Band gap
- Tl₂Te₃: 0.7 eV
- Hg₃In₂Te₆: 0.72 eV